| composition | density [g/cm³], lab-measured |
|---|---|
| Sn (β (white tin, tetragonal)) | 7.3 |
| Cu3Mo6S8 (rhombohedral Chevrel phase) | 6.05 |
| CuFeS2 (I-42d, chalcopyrite) | 4.3 |
| (NH4)2UO2(SO4)2(H2O)2 (P21/c, calculated from measured cell) | 3.1 |
| Cu(UO2)2(PO4)2(H2O)12 (torbernite) | 3.22 |
| Cu2FeSnS4 (stannite, given as specific gravity of mineral) | 4.43 |
| BN (hexagonal (h-BN)) | 2.28 |
| NH4Gd(SO4)2(H2O)4 (298 K) | 2.72 |
| K2C2 (I41/acd) | 1.62 |
| W2C (directly measured density) | 17.2 |
| Na2SrBa2Al4F20 (bøgvadite) | 3.898 |
| NbC (Fm-3m, NaCl type) | 7.8 |